Measured properties

[measured] Lu2O3 (Ia-3, at 589 nm, C): refractive index = 1.9